Measured properties

compound, source, zone-centre LO phonon [cm⁻¹]
"GaN (P63mc, wurtzite, low temperature)", experimental, 726